By experiment, one obtains for Ba4GeSb2Se11 (orthorhombic) a band gap of 1.35 eV.

Measurements on GaAs0.35P0.65 (indirect) yield a band gap of 2.09 eV.

By experiment, one obtains for GaAs a band gap of 1.48 eV.

By experiment, one obtains for C60 (solid C60 (fullerite), quasiparticle gap, photoemission and inverse photoemission) a band gap of 2.3 eV.

Measurements on MoO3 (crystalline) yield a band gap of 2.9 eV.

Measurements on Pt0.97S2 (P-3m1, indirect, optical) yield a band gap of 0.95 eV.

By experiment, one obtains for ZnS (approximate value, optical and electrical) a band gap of 3.6 eV.

Measurements on ZnO (P63mc, wurtzite, direct, 0 K) yield a band gap of 3.44 eV.

Measurements on AlSb (indirect) yield a band gap of 1.69 eV.

By experiment, one obtains for GaAs (direct, 298 K) a band gap of 1.42 eV.

Measurements on BiI3 yield a band gap of 1.73 eV.

By experiment, one obtains for CuISe3 (film, photoelectrochemically grown on InSe, photoreflectance) a band gap of 1.98 eV.